Laboratory data

As measured, PbSe (298 K) is found to have a linear thermal expansion coefficient of 19.4 10⁻⁶/K.
As measured, InSb (298 K) is found to have a linear thermal expansion coefficient of 5.37 10⁻⁶/K.
Pb (commercially pure) was studied experimentally, and its linear thermal expansion coefficient equals 27 10⁻⁶/K.
Fe0.69Pd0.31 (cubic, 298 K) was studied experimentally, and its linear thermal expansion coefficient equals 0 10⁻⁶/K.
Al (673 K) was studied experimentally, and its linear thermal expansion coefficient equals 30 10⁻⁶/K.
Ti3SiC2 (mean over a temperature range) was studied experimentally, and its linear thermal expansion coefficient equals 9.1 10⁻⁶/K.
Mo (mean up to 100 C) was studied experimentally, and its linear thermal expansion coefficient equals 5.1 10⁻⁶/K.
Ag0.9055In0.0945 (provisional evaluated values, well-annealed alloy, 800 K) was studied experimentally, and its linear thermal expansion coefficient equals 24.1 10⁻⁶/K.
B (293 K) was studied experimentally, and its linear thermal expansion coefficient equals 4.7 10⁻⁶/K.
TiO2 (P42/mnm, rutile, along a, 298 to 1173 K) was studied experimentally, and its linear thermal expansion coefficient equals 7.5 10⁻⁶/K.
As measured, Y3Al5O12 (Ia-3d, ceramic, garnet) is found to have a linear thermal expansion coefficient of 9.2 10⁻⁶/K.
CaCO3 (aragonite, along b, 273 to 373 K) was studied experimentally, and its linear thermal expansion coefficient equals 16 10⁻⁶/K.
(ZrO2)0.92(Y2O3)0.08 (ceramic, 300 to 1273 K) was studied experimentally, and its linear thermal expansion coefficient equals 10 10⁻⁶/K.
Tm (along c, 600 K) was studied experimentally, and its linear thermal expansion coefficient equals 20 10⁻⁶/K.
As measured, CaGdAlO4 (I4/mmm, along c) is found to have a linear thermal expansion coefficient of 16 10⁻⁶/K.
Cr3B4 (Immm, Ta3B4 type) was studied experimentally, and its linear thermal expansion coefficient equals 11.8 10⁻⁶/K.